[experimental] Nb3Ge (A-15): superconducting temperature = 23.7 K
[experimental] Hg3Zr: superconducting temperature = 3.28 K
[experimental] UBe13 (onset): superconducting temperature = 0.88 K
[experimental] Mo5.25Nb0.75Se8: superconducting temperature = 6.2 K
[experimental] Tl2Ba2CaCu2O8 (Tl-2212, sample with 1.94 Tl atoms per formula unit): superconducting temperature = 96 K
[experimental] SrPt3P (P4/nmm, antiperovskite-based tetragonal): superconducting temperature = 8.4 K
[experimental] NbS2 (2H): superconducting temperature = 6.3 K
[experimental] La76Au24 (amorphous, liquid-quenched): superconducting temperature = 3.3 K
[experimental] Ga (amorphous, film): superconducting temperature = 8.4 K
[experimental] MgB2 (polycrystal, undoped in-situ powder-in-tube tape, minor MgO): superconducting temperature = 36.5 K
[experimental] Fe0.1Zr0.9: superconducting temperature = 1 K
[experimental] La1.85Sr0.15CuO4 (approximate, maximum versus Sr content): superconducting temperature = 40 K
[experimental] NdMo6Se8 (Chevrel): superconducting temperature = 8.4 K
[experimental] FeSe: superconducting temperature = 8 K
[experimental] V2Zr (Fd-3m, C15): superconducting temperature = 7.7 K
[experimental] YBa2Cu3O7 (orthorhombic, thermally quenched samples, oxygen content 7.0): superconducting temperature = 92 K
[experimental] Sn (film, thin film, value depends on deposition temperature): superconducting temperature = 4.1 K
[experimental] KC8 (approximate value): superconducting temperature = 0.15 K
[experimental] UPt3: superconducting temperature = 0.54 K
[experimental] LaFeAsO0.89F0.11 (resistive midpoint): superconducting temperature = 26 K
[experimental] HgBa2Ca2Cu3O8 (approximate): superconducting temperature = 134 K
[experimental] GaHf2 (I4/mcm, C16 (Al2Cu type)): superconducting temperature = 0.21 K
[experimental] GdBaSrCu3O6.93: superconducting temperature = 86.2 K
[experimental] (V0.934Ta0.066)3Ga (Pm-3n, Cr3Si type): superconducting temperature = 12.3 K
[experimental] NbSe2 (monolayer, 2H): superconducting temperature = 3 K
[experimental] YBa2Cu3O6.9: superconducting temperature = 93 K
[experimental] Hg0.7Cr0.3Sr2Ca3Cu4O10.15 (polycrystal, 1234, onset, nominal composition, synthesised at 6 GPa): superconducting temperature = 64 K
[experimental] RuSr2GdCu2O8 (polycrystal, onset, at resistivity maximum): superconducting temperature = 51 K
[experimental] U6Mn: superconducting temperature = 2.2 K
[experimental] HgBa2CaCu2O6 (zero pressure): superconducting temperature = 109 K
[experimental] Pb2Pd (I4/mcm, C16): superconducting temperature = 2.95 K
[experimental] MgB2 (maximum value, rounded): superconducting temperature = 40 K